Laboratory data

[measured] PbMg0.2167Nb0.4333Ti0.35O3 (along [001], 298 K): piezoelectric coefficient d33 = 1240 pC/N
[measured] K0.44Na0.52Li0.04Nb0.84Ta0.10Sb0.06O3 (ceramic): piezoelectric coefficient d33 = 299 pC/N
[measured] Bi3.7Sr0.3Ti2.7Ta0.3O12 (ceramic, hot-forged, highly textured): piezoelectric coefficient d33 = 49.5 pC/N
[measured] CdSe (hexagonal, 298 K): piezoelectric coefficient d33 = 7.84 pC/N
[measured] K0.5Na0.5NbO3 (film, thin film on substrate): piezoelectric coefficient d33 = 64.5 pC/N
[measured] Ba0.95Ca0.05TiO3 (ceramic, composition converted from 97:3 by mass): piezoelectric coefficient d33 = 135 pC/N
[measured] ZnO (P63mc, wurtzite, bulk): piezoelectric coefficient d33 = 12.4 pC/N
[measured] Bi3.97Ce0.03Ti2.98(WNb)0.01O12 (ceramic, 298 K): piezoelectric coefficient d33 = 40.2 pC/N